PuGa3 has a band gap of 0 eV. It is a metal.

It takes 0.24 eV to lift an electron across the band gap of PuS.

PuBe13 is a metallic conductor, and has no band gap.

PuRh3 is metallic, so its band gap is 0 eV.

GaPt is a metal, with no band gap.

CaPtAs is a metallic conductor, and has no band gap.